Laboratory data

## KNaPt(CN)4(H2O)3 (Cc, Pt-Pt spacing along anion chain, for Pt-Pt)
Lab-measured results
bond length: 3.263 Å

## MgCr2O4 (Fd-3m, spinel, tetrahedral site, for Mg-O)
Lab-measured results
bond length: 1.966 Å

## KAuF4 (KBrF4 type, for Au-F)
Lab-measured results
bond length: 1.95 Å

## Zn5(OH)8(NO3)2(H2O)2 (C2/m, within nitrate group, for N-O)
Lab-measured results
bond length: 1.209 Å